Experimental results

Task: give the experimental result for Ge (for He, 1068 to 1145 K).
Answer: activation energy of diffusion 67 kJ/mol

Task: give the experimental result for Ni0.97Sn0.03 (polycrystal, chemical interdiffusion, for Sn, 1223 to 1473 K).
Answer: activation energy of diffusion 255 kJ/mol

Q: What activation energy of diffusion has been measured for Mn0.005Zr0.995 (polycrystal, for Zr, 1173 to 1473 K)?
A: 112 kJ/mol.

Q: What activation energy of diffusion has been measured for Th (beta, for N, 1723 to 1988 K)?
A: 71 kJ/mol.

Task: give the experimental result for Ni0.53Sb0.47 (γ, for Ni, along c, 860 to 1373 K).
Answer: activation energy of diffusion 165 kJ/mol

Q: What activation energy of diffusion has been measured for Al2O3 (ceramic, from creep rate assuming lattice diffusion control, MgO-doped, extrinsic, above about 1400 C, for Al)?
A: 577 kJ/mol.

Task: give the experimental result for NbNi3 (for Ni, 1363 to 1643 K).
Answer: activation energy of diffusion 305 kJ/mol

Task: give the experimental result for Re (for C, 1503 to 2003 K).
Answer: activation energy of diffusion 222 kJ/mol

Q: What activation energy of diffusion has been measured for Au0.49Zn0.51 (β', ordered, for Au, 701 to 923 K)?
A: 113 kJ/mol.

Q: What activation energy of diffusion has been measured for Fe (α, bcc, for Fe, 1067 to 1168 K)?
A: 282 kJ/mol.

Task: give the experimental result for Al (for Ag, 644 to 928 K).
Answer: activation energy of diffusion 117 kJ/mol

Q: What activation energy of diffusion has been measured for Cu0.601Ni0.091Zn0.308 (polycrystal, for Zn, 973 to 1173 K)?
A: 173 kJ/mol.